In the laboratory, InNdSe3 (hexagonal) shows a unit cell of a = 6.84 Å, c = 3.94 Å.

According to lab measurements, PaI5 (orthorhombic) has a unit cell of a = 7.22 Å, b = 21.2 Å, c = 6.85 Å.